Measured properties

Experiment gives Ni (soft wire) a saturation magnetisation of 0.59 T. Experiments find that NiFe2O4 (0 K) has a saturation magnetisation of 0.38 T. Experiment gives BaZn2Fe16O27 (W-type hexaferrite, 300 K) a saturation magnetisation of 0.48 T. Experiment gives Ni49.8Mn29.6Ga20.6 (NM martensite) a saturation magnetisation of 0.51 T. Experiments find that Fe0.879Si0.121 has a saturation magnetisation of 1.8 T. Experiments find that (MnO)1.30(Fe2O3)1 (ceramic, sintered sphere, extrapolated to infinite field, 298 K) has a saturation magnetisation of 0.45 T. Experiment gives CuFe2O4 (low-temperature limit (T to 0 K)) a saturation magnetisation of 0.2 T. Experiments find that (Fe0.8Co0.2)90Zr10 (amorphous) has a saturation magnetisation of 1.6 T.